Measured properties

formula & method & linear thermal expansion coefficient [10⁻⁶/K] \\
\hline
Al (Fm-3m, A1, 273 to 373 K) & experiment & 23.7 \\